- HoRh2Si2 (k = (0,0,1), moments tilted from c axis): magnetic order (experimental) antiferromagnetic
- CeOFeAs (Ce 4f moments, below about 4 K, for Ce): magnetic order (experimental) antiferromagnetic
- La2Cu2O5: magnetic order (experimental) antiferromagnetic
- Fe0.020Ni0.980Cl2 (NiCl2-type antiferromagnetic phase, 4.2 K): magnetic order (experimental) antiferromagnetic
- PrBa2Cu3O6.95 (orthorhombic): magnetic order (experimental) antiferromagnetic
- Ag2NiInF7 (small ferromagnetic component): magnetic order (experimental) antiferromagnetic
- Eu (helical spin structure): magnetic order (experimental) antiferromagnetic
- LiCrO2 (R-3m, ordered NaCl type, double-k 120 degree structure): magnetic order (experimental) antiferromagnetic
- Fe9S11 (smythite): magnetic order (experimental) ferrimagnetic
- SmMn2Si2: magnetic order (experimental) antiferromagnetic
- ZrZn2 (Fd-3m, C15, weak itinerant): magnetic order (experimental) ferromagnetic
- CrF2 (monoclinic, rutile-related): magnetic order (experimental) antiferromagnetic
- NaMnF4 (collinear): magnetic order (experimental) antiferromagnetic
- SmFe4P12 (Im-3, filled skutterudite): magnetic order (experimental) ferromagnetic
- FeSn (hexagonal): magnetic order (experimental) antiferromagnetic
- LiCrSi2O6 (monoclinic pyroxene): magnetic order (experimental) antiferromagnetic
- Pb2Sr2Tb0.5Ca0.5Cu3O8 (Tb sublattice, quasi 2-D): magnetic order (experimental) antiferromagnetic
- Ga0.875Mn0.125As (film, 12.5% Mn doping, optimized annealed film): magnetic order (experimental) ferromagnetic
- GdCd: magnetic order (experimental) ferromagnetic
- Fe2(SO4)3 (monoclinic, L-type, net moment near zero at lowest temperatures): magnetic order (experimental) ferrimagnetic
- ErBa2Cu3O6.9 (ordering of rare earth ions, oxygen content about 6.9): magnetic order (experimental) antiferromagnetic
- MnAlGe (Cu2Sb type, tetragonal): magnetic order (experimental) ferromagnetic
- Ho3Ga5O12 (powder, garnet): magnetic order (experimental) antiferromagnetic
- Y0.997Gd0.003Ba2Cu3O6.02 (powder, order of the Cu-O layers): magnetic order (experimental) antiferromagnetic
- Fe2O3 (maghemite, γ): magnetic order (experimental) ferrimagnetic
- CrCl3 (R-3, FeCl3 type, ferromagnetic layers coupled antiferromagnetically, metamagnetic in field): magnetic order (experimental) antiferromagnetic
- NiBr2(H2O)6: magnetic order (experimental) antiferromagnetic
- Mn2GeO4 (Pnma, orthorhombic): magnetic order (experimental) antiferromagnetic
- Sr2FeMoO6 (tetragonal double perovskite): magnetic order (experimental) ferrimagnetic
- FePt3 (chemically ordered fcc, stoichiometric, chemically ordered bulk): magnetic order (experimental) antiferromagnetic
- GdMnSi (P4/nmm, PbFCl type): magnetic order (experimental) ferromagnetic